According to lab measurements, YBa2Cu3O7 (film, O 1s, bulk component, for O, 298 K) has a core-level binding energy of 529.1 eV.
In the laboratory, CuCo2S4 (carrollite, 2p3/2, for S) shows a core-level binding energy of 161.2 eV.